Experimental results

| compound | density [g/cm³], lab-measured |
|---|---|
| CaH2 (Pnma, orthorhombic, calculated from unit cell) | 1.9 |
| Rh2S3 (298 K) | 6.4 |
| Ca3(AsO4)2(H2O)10 (P-1, rauenthalite, from X-ray cell) | 2.4 |
| SiC (synthetic abrasive) | 3.2 |
| LiOH (tetragonal) | 1.4 |
| BaSiO3 (orthorhombic, 298 K) | 4.4 |
| (Na2O)7(P2O5)(V2O5)10(MoO3)8(H2O)48 (printed as specific gravity) | 2.8 |
| Zn (hexagonal, 295 K) | 7.1 |
| SiO2 (low cristobalite, theoretical density) | 2.3 |
| Fe2Al4Si2O10(OH)4 (C2/c, chloritoid) | 3.6 |
| BaF2 (Fm-3m, fluorite) | 4.9 |
| Mo2C | 9.1 |
| MgAl2(SO4)4(H2O)22 (P2/m, pickeringite, measured specific gravity) | 1.8 |
| MnP4 (C2/c, monoclinic 8-layer (8L), 298 K) | 4.1 |
| Al2Si2O5(OH)4 (P1, kaolinite, X-ray density, 298 K) | 2.6 |
| Ca11(SiO4)4O2S (jasmundite) | 3 |
| CrB | 6 |
| (NH4)3AlF6 (298 K) | 1.8 |
| Ge (cubic, 298 K) | 5.3 |
| BaSO4 (orthorhombic, given as specific gravity) | 4.5 |
| Ni0.939Si0.061 (293 K) | 8.6 |
| V (Im-3m, bcc, theoretical density from lattice) | 6.1 |
| NaAlSi3O8 (triclinic, 298 K) | 2.6 |
| PuBr3 (orthorhombic, 293 K) | 6.7 |